Measured properties

composition	melting point (measured) [°C]
PbFe2Te4 (congruent)	872
Rb2V5F17 (incongruent)	996
Na6Al2(P2O7)3 (congruent)	750
B2O3 (approximate value)	460
Cr4Al9 (incongruent)	1170
Er (P63/mmc, hcp)	1520
As2Te3	375
Pb2In6Se11 (monoclinic, incongruent)	685
Bi	271
FeV2O4 (spinel, approximate value)	1700
Ni (99.6% purity)	1450
W2B5	2360
TlCl	430
Ge3Bi2Te6 (incongruent)	585
S (yellow)	119
V3Si	1940
ZrC (Fm-3m, sodium chloride structure)	3500
CuFeS2	875
Fe3P	1150
Re5Si3 (congruent)	1960
LiClO3	129
Al0.5Ga0.5Sb	955
BaTiO3 (hexagonal)	1620
UMn2	1120